Values from experiment

TlCl (cubic, 293 K) was studied experimentally, and its density equals 7 g/cm³.
As measured, HfB2 is found to have a density of 11 g/cm³.
As measured, NbSi2 is found to have a density of 5.7 g/cm³.
Cr7C3 (P31c, hexagonal, calculated from X-ray cell) was studied experimentally, and its density equals 6.9 g/cm³.
Fe2SiO4 (Pnma, fayalite) was studied experimentally, and its density equals 4.3 g/cm³.
As measured, SnCl2(H2O)2 (298 K) is found to have a density of 2.7 g/cm³.
Zr2Be17 was studied experimentally, and its density equals 3.1 g/cm³.
KAl2(OH)2Si3AlO10 (C2/c, muscovite 2M1) was studied experimentally, and its density equals 2.8 g/cm³.
As measured, FeIn2S3.8Se0.2 (Fd-3m, spinel, 298 K) is found to have a density of 4.6 g/cm³.
As measured, La (Fm-3m, fcc, 293 K) is found to have a density of 6.2 g/cm³.
Pu (β) was studied experimentally, and its density equals 18 g/cm³.
HgO (Pnma, montroydite) was studied experimentally, and its density equals 11 g/cm³.
As measured, TbAl2 is found to have a density of 5.8 g/cm³.
NaCaB5O9(H2O)5 (P21/c, probertite, calculated from X-ray cell) was studied experimentally, and its density equals 2.1 g/cm³.
As measured, Al2Si2O5(OH)4 (kaolinite) is found to have a density of 2.6 g/cm³.
As measured, Ca5Ga2As6 (orthorhombic, directly measured) is found to have a density of 4.1 g/cm³.
NaAlSiO4 (nepheline, printed as specific gravity) was studied experimentally, and its density equals 2.6 g/cm³.
BaN2O2(H2O)4 was studied experimentally, and its density equals 2.7 g/cm³.
Cu(NO3)2(H2O)6 (rhombohedral, 298 K) was studied experimentally, and its density equals 2.1 g/cm³.
Al (typical commercial-purity value) was studied experimentally, and its density equals 2.7 g/cm³.
Ce2Pb(SiS4)2 (powder, X-ray density) was studied experimentally, and its density equals 4.2 g/cm³.
Al2O3 (polycrystal, commercial fibre, >99% Al2O3) was studied experimentally, and its density equals 3.9 g/cm³.
PbI2 (300 K) was studied experimentally, and its density equals 6.2 g/cm³.
Os (solidified from the melt) was studied experimentally, and its density equals 22 g/cm³.
As measured, Mo2S3 (P21/m) is found to have a density of 5.8 g/cm³.
Sc (α, hcp) was studied experimentally, and its density equals 3 g/cm³.
PbWO4 (P21/c, PbWO4-III, monoclinic, high-pressure phase) was studied experimentally, and its density equals 9.2 g/cm³.
Sb2S3 (Pnma, stibnite, calculated from X-ray cell) was studied experimentally, and its density equals 4.6 g/cm³.
Co3(AsO4)2(H2O)8 was studied experimentally, and its density equals 3 g/cm³.
MoO3 (Pnma, molybdite) was studied experimentally, and its density equals 4.7 g/cm³.
As measured, Am (Fm-3m, β, fcc, phase stable at 793-1004 C) is found to have a density of 14 g/cm³.
Na2SO4(H2O)10 (mirabilite, 297 K) was studied experimentally, and its density equals 1.5 g/cm³.